composition & method & electronic permittivity \\
\hline
SiO2 (from n squared) & experiment & 2.3 \\
RbF & experiment & 1.9 \\
GaAs0.25Sb0.75 (film, 77 K) & experiment & 12 \\
CuI (F-43m, zincblende) & experiment & 4.8 \\
BaO (square of refractive index) & experiment & 3.9 \\
GaSb (cubic) & experiment & 14 \\
GaSb (low-frequency limit of interband (electronic) response) & experiment & 14 \\
Al2O3 (α, in the basal plane) & experiment & 3.1 \\
ZnO (P63mc, wurtzite, low temperature) & experiment & 3.7 \\
PbTe (Fm-3m, 8e+18 carriers per cm³, NaCl type, p-type, Drude fit, 77 K) & experiment & 35 \\
ZnS (298 K) & experiment & 5.1 \\
As2S3 & experiment & 7.5 \\
GaSb (F-43m, zincblende, 300 K) & experiment & 14 \\
PbSe & experiment & 25 \\
RbI (square of refractive index) & experiment & 2.6 \\
Al2O3 (R-3c, corundum, at optical frequencies, along c) & experiment & 3.1 \\
LiH (table mostly at 300 K) & experiment & 3.6 \\
PbTe & experiment & 32 \\
BeO (optical dielectric constant) & experiment & 3 \\
CaF2 (at visible frequencies) & experiment & 2.1 \\
BeO (square of refractive index) & experiment & 2.9 \\
NaI (Fm-3m, rock-salt, square of optical refractive index) & experiment & 2.9 \\
As2S3 (at 0.1 eV, along c) & experiment & 6.8 \\
ZrO2 (tetragonal, orientation average) & experiment & 4.2 \\